Experimental results

Measurements on KSCN (Pbcm, at 589 nm, F5_9, orthorhombic, greatest principal value) yield a refractive index of 1.73. Measurements on Sc2O3 (film, at 550 nm, substrate 250-300 C) yield a refractive index of 1.89. By experiment, one obtains for S (at 589 nm, α, least principal value) a refractive index of 1.96. By experiment, one obtains for K2SeO4 (Pnma, at 589 nm, H1_6 type, least principal value) a refractive index of 1.5352. By experiment, one obtains for (PbCO3)2Pb(OH)2 (hexagonal, in the basal plane) a refractive index of 2.09. Measurements on Cu (film, at 1938 nm) yield a refractive index of 1.09. Measurements on FeMg2O2(BO3) (Pbam, at 589 nm, ludwigite, least principal value) yield a refractive index of 1.85. Measurements on Al2SiO5 (Pnma, at 589 nm, sillimanite, greatest principal value) yield a refractive index of 1.677. By experiment, one obtains for Na3AlF6 (at 589 nm, cryolite, middle principal value) a refractive index of 1.338. Measurements on NaH2AsO4(H2O) (at 589 nm, anisotropic crystal) yield a refractive index of 1.5535. Measurements on Fe2TiO5 (at 670.8 nm, pseudobrookite, natural mineral, least principal value) yield a refractive index of 2.38. Measurements on SiO2 (P3221, at 589 nm, quartz, in the basal plane) yield a refractive index of 1.544. By experiment, one obtains for Al(OH)3 (at 589 nm, bayerite, mean index, precipitate dried with alcohol and ether) a refractive index of 1.55. Measurements on ZrSiO4 (at 589 nm, zircon, single value) yield a refractive index of 1.92. Measurements on K2Ca(VO3)4(H2O)7 (at 589 nm, orthorhombic, least principal value) yield a refractive index of 1.678. By experiment, one obtains for FeAl2(SO4)4(H2O)22 (at 589 nm, least principal value) a refractive index of 1.48.